SbTaO4 has a band gap of 3.7 eV.

SbI3 has a band gap of 2.3 eV.